Experimental results

Measurements on Cu2O (Γ4- (Γ15-) mode) yield a highest zone-centre phonon of 79 meV.